Measured properties

- CrO3: heat of fusion (experimental) 14.2 kJ/mol
- Pu (I): heat of fusion (experimental) 2.85 kJ/mol
- KI: heat of fusion (experimental) 24.016 kJ/mol
- FeCl3 (trigonal): heat of fusion (experimental) 43.1 kJ/mol